Measured properties

formula & method & isomer shift [mm/s] \\
\hline
Ba0.1La0.9CoO3 (relative to Fe metal; high-energy line, high-spin trivalent site, for Fe, 720 K) & experiment & 0.29 \\
YbCl3 (relative to YbAl2, anhydrous, for Yb, 4.2 K) & experiment & 0.11 \\